Measured properties

[measured] Cu2S (chalcocite, monoclinic, pseudo-orthorhombic cell, Z = 96): unit cell = a = 11.82 Å, b = 27.05 Å, c = 13.43 Å
[measured] U(SO4)2(H2O)4 (orthorhombic): unit cell = a = 11.093 Å, b = 14.674 Å, c = 5.688 Å
[measured] Ti0.5VNbMoTaW: unit cell = a = 3.197 Å
[measured] Tb2O2Bi0.8 (polycrystal, nominal composition, Bi-deficient): unit cell = a = 3.897 Å, c = 13.193 Å
[measured] Ca10(PO4)6(OH)2 (apatite, in air, 1123 K): unit cell = a = 9.526 Å, c = 6.955 Å
[measured] EuWO4 (I41/a, scheelite type): unit cell = a = 5.411 Å, c = 11.936 Å
[measured] NdO (powder, fcc, recovered from high-pressure synthesis, exact stoichiometry not established): unit cell = a = 4.994 Å
[measured] LaOF (powder, γ (tetragonal), 823 K): unit cell = a = 4.123 Å, c = 5.862 Å
[measured] Al10Fe2Nd (Al10Fe2Yb type): unit cell = a = 9.006 Å, b = 10.206 Å, c = 9.069 Å
[measured] LaGaO3 (perovskite): unit cell = a = 3.89 Å
[measured] Ca4Al6(SO4)O12 (I4132, ye'elimite): unit cell = a = 18.392 Å
[measured] Ca3V2Si3O12 (Ia-3d, garnet, 298 K): unit cell = a = 12.07 Å